Table 3. Energy gap of some solids
Material	Eg (eV)
Mo3Os	0
CeOs4P12	0.3
B2OsY	0
OsW	0
Os2Nb	0
BaOs4P12	0